formula, source, density [g/cm³]
"PbNb0.5Fe0.5O3 (ceramic, rhombohedral perovskite, X-ray density, 298 K)", experimental, 8.47
"Pt0.552Rh0.448 (thermocouple alloy, 30 wt% Rh)", experimental, 17.6